Na3Bi (P63/mmc, hexagonal) by measurement -> static permittivity 120